Values from experiment

- InSb (crystalline): bulk plasmon energy (experimental) 13 eV
- C (P63/mmc, lonsdaleite, shock-synthesized, possibly defective): bulk plasmon energy (experimental) 32 eV